Reported measurements

As measured, Cu2ZnGeS4 (Pmn21, wurtz-stannite, 300 K) is found to have a microindentation hardness of 3.4 GPa.

TaB2 (load 0.3 N, 298 K) was studied experimentally, and its microindentation hardness equals 24.5 GPa.

As measured, BeSe (F-43m, sphalerite) is found to have a microindentation hardness of 2.54 GPa.

As measured, NbB2 (hexagonal) is found to have a microindentation hardness of 26 GPa.

As measured, Hf6O (annealed at 1073 K) is found to have a microindentation hardness of 5.39 GPa.

SiO2 ((1010) face, quartz, load 0.49 N) was studied experimentally, and its microindentation hardness equals 10.984 GPa.

Se (polycrystal, nanocrystalline, 8 nm grains, crystallised from amorphous state) was studied experimentally, and its microindentation hardness equals 0.98 GPa.

As measured, FeB (load 1 N, 298 K) is found to have a microindentation hardness of 18.6 GPa.

Al8Mg5 (Fd-3m, 1-h long-time hardness, 573 K) was studied experimentally, and its microindentation hardness equals 0.65 GPa.

C (diamond) was studied experimentally, and its microindentation hardness equals 98.1 GPa.

ZnO was studied experimentally, and its microindentation hardness equals 2.2 GPa.

Si was studied experimentally, and its microindentation hardness equals 8.5 GPa.

As measured, AlP is found to have a microindentation hardness of 5.5 GPa.

Al23O27N5 (Fd-3m, ceramic, spinel (gamma-AlON), 200 g load) was studied experimentally, and its microindentation hardness equals 19.5 GPa.

As measured, B4C is found to have a microindentation hardness of 33.4 GPa.

As measured, CaSO4(H2O)2 (gypsum) is found to have a microindentation hardness of 0.61 GPa.

SiC ((0001) face) was studied experimentally, and its microindentation hardness equals 23.55 GPa.

ZrC was studied experimentally, and its microindentation hardness equals 28.74 GPa.

As measured, TiSi (load 1.0 N, 293 K) is found to have a microindentation hardness of 10.39 GPa.

KCl was studied experimentally, and its microindentation hardness equals 0.177 GPa.

As measured, Ga2O3 (C2/m, (010) face, β) is found to have a microindentation hardness of 6.44 GPa.

VSi2 was studied experimentally, and its microindentation hardness equals 9.6 GPa.

Fe (polycrystal, hot isostatically pressed powder, grain size 55 um) was studied experimentally, and its microindentation hardness equals 0.9 GPa.

As measured, Cr (film, deposited from 150 eV ions on Cu, 10 um grains) is found to have a microindentation hardness of 1.5 GPa.

As measured, ZnSnAs2 (I-42d, chalcopyrite) is found to have a microindentation hardness of 5.4 GPa.

CoSi2 (load 0.5 N, 293 K) was studied experimentally, and its microindentation hardness equals 8.89 GPa.

HfB2 (load 1 N, 298 K) was studied experimentally, and its microindentation hardness equals 21.2 GPa.

EuB6 (1 N load, 298 K) was studied experimentally, and its microindentation hardness equals 18 GPa.

TiB2 was studied experimentally, and its microindentation hardness equals 33.7 GPa.

As measured, Si3N4 (polycrystal) is found to have a microindentation hardness of 16 GPa.

As measured, TiN (film, as-deposited arc coating on WC-Co) is found to have a microindentation hardness of 27.6 GPa.

VB2 (load 0.3 N, 298 K) was studied experimentally, and its microindentation hardness equals 27.5 GPa.